[experimental] NbBe3: density = 4.726 g/cm³
[experimental] Mg(NO3)2(H2O)6 (monoclinic, 298 K): density = 1.64 g/cm³
[experimental] Pu (δ', body-centered tetragonal): density = 16 g/cm³
[experimental] NH4Fe3(SO4)2(OH)6 (ammoniojarosite): density = 3.028 g/cm³
[experimental] K3Fe(CN)6: density = 1.9 g/cm³
[experimental] NiTe2 (melonite, specific gravity of mineral): density = 7.35 g/cm³
[experimental] Eu3Fe5O12 (powder, cubic, 303 K): density = 6.323 g/cm³
[experimental] MgO (ceramic, porosity 0 to 5%): density = 3.58 g/cm³
[experimental] FeSO4OH(H2O)5 (fibroferrite, calculated from unit cell): density = 2.013 g/cm³
[experimental] Y (P63/mmc, α): density = 4.5 g/cm³
[experimental] Na1.79Ho0.39Al21.67O34 (β-Al2O3): density = 3.363 g/cm³
[experimental] CaS (Fm-3m, rock salt, 298 K): density = 2.602 g/cm³
[experimental] TiN: density = 5.3 g/cm³
[experimental] Pu (δ′, body-centered tetragonal, 738 K): density = 16 g/cm³
[experimental] Na0.75Fe0.75Ti1.25O4 (Pnma, X-ray density): density = 3.897 g/cm³
[experimental] BeAl2O4 (chrysoberyl, alexandrite variety): density = 3.72 g/cm³
[experimental] H2SeO4(H2O) (printed as specific gravity, 288 K): density = 2.627 g/cm³
[experimental] MoO2 (given as specific gravity): density = 6.47 g/cm³
[experimental] Rb (Im-3m, bcc): density = 1.5348 g/cm³
[experimental] PtI2 (P21/c): density = 7.65 g/cm³
[experimental] Mg (polycrystal, extruded, 0.06% porosity): density = 1.739 g/cm³
[experimental] LuCl3: density = 3.98 g/cm³
[experimental] Sn (298 K): density = 7.265 g/cm³
[experimental] Mo (initial sample density): density = 10.208 g/cm³
[experimental] NaCl (halite, specific gravity): density = 2.16 g/cm³
[experimental] NiB12: density = 3.107 g/cm³
[experimental] ThSi2 (I41/amd, α): density = 7.96 g/cm³
[experimental] TiB2 (293 K): density = 4.502 g/cm³
[experimental] Yb (298 K): density = 6.959 g/cm³
[experimental] Li7SiPS8 (tetragonal, X-ray density): density = 1.923 g/cm³
[experimental] IrAs2 (P21/c, arsenopyrite, 298 K): density = 10.92 g/cm³
[experimental] ZnO (P63mc, wurtzite, theoretical density from crystal structure): density = 5.606 g/cm³